Experimental results

In the laboratory, SiC (ceramic, sintered with B additive, about 97% dense) shows a Young's modulus of 420 GPa. In the laboratory, Sm0.58Y0.42S (Fm-3m, NaCl type, along [100]) shows a Young's modulus of 123.23 GPa. In the laboratory, Fe35Ni25Co15Cr20Al5 (polycrystal, fcc, as cast) shows a Young's modulus of 147 GPa. According to lab measurements, W (1273 K) has a Young's modulus of 345 GPa. According to lab measurements, ZnTe (bulk sample) has a Young's modulus of 61.3 GPa. In the laboratory, AlN (whisker, 298 K) shows a Young's modulus of 350 GPa. According to lab measurements, SiC (ceramic, sintered and HIPed, Al sintering aid) has a Young's modulus of 430 GPa. In the laboratory, BaF2 (polycrystal, cubic, polycrystal average from single-crystal data, 293 K) shows a Young's modulus of 65 GPa.